Values from experiment

formula, source, magnetic order
"HoVO3 (perovskite, canted)", experimental, antiferromagnetic
"La2CuO4 (Cmce, orthorhombic, sensitive to oxygen stoichiometry)", experimental, antiferromagnetic
"Er2Eu1Ga0.7Fe4.3O12 (Ia-3d, garnet)", experimental, ferrimagnetic
GdTe3 (Cmcm), experimental, antiferromagnetic
"Mn2As (powder, 298 K)", experimental, antiferromagnetic
NpBr4, experimental, antiferromagnetic
CoO (type 2 ordering), experimental, antiferromagnetic
Fe2.4Ti0.6O4 (spinel), experimental, ferrimagnetic
Mn2TiO4, experimental, ferrimagnetic
Cr2Ge2Te6 (atomically thin 2D crystal), experimental, ferromagnetic
"CsMnF3 (P63/mmc, hexagonal)", experimental, antiferromagnetic
"Fe2O3 (R-3c, α, below 250 K; weakly ferromagnetic by canting above)", experimental, antiferromagnetic
"SmFeO3 (Pnma, weak ferromagnetic moment)", experimental, antiferromagnetic
"Cu50Mn25Al17Ga8 (polycrystal, Heusler, melt-spun ribbon, 5 K)", experimental, ferromagnetic
TbN (NaCl type), experimental, ferromagnetic
Ce(Pt0.95Pd0.05)6Al3 (polycrystal), experimental, antiferromagnetic